Experimental results

- CdS (film, at 515 nm, evaporated, absorption only): extinction coefficient (measured) 0.0029
- Cu (film, at 10800 nm): extinction coefficient (measured) 64.3